{"formula": "Fe (general grain boundary, generally at elevated temperature)", "source": "experimental", "grain-boundary energy [J/m²]": 0.78}
{"formula": "Zn (probably a special boundary, 433 K)", "source": "experimental", "grain-boundary energy [J/m²]": 0.255}
{"formula": "Ag (random high-angle grain boundary)", "source": "experimental", "grain-boundary energy [J/m²]": 0.377}
{"formula": "Cu (general grain boundary)", "source": "experimental", "grain-boundary energy [J/m²]": 0.55}
{"formula": "Cu0.71Zn0.29 (polycrystal, average high-angle boundary, free energy, 1123 K)", "source": "experimental", "grain-boundary energy [J/m²]": 0.595}
{"formula": "W (polycrystal, general high-angle boundary, 2273 K)", "source": "experimental", "grain-boundary energy [J/m²]": 1.08}
{"formula": "Pt (polycrystal, fcc, general grain boundary, 1573 K)", "source": "experimental", "grain-boundary energy [J/m²]": 0.66}
{"formula": "Cu (noncoherent twin boundary)", "source": "experimental", "grain-boundary energy [J/m²]": 0.44}